- In0.44Sn0.03O0.53 (amorphous, film, O 1s, shoulder, O bound to Sn, for O): core-level binding energy (measured) 531 eV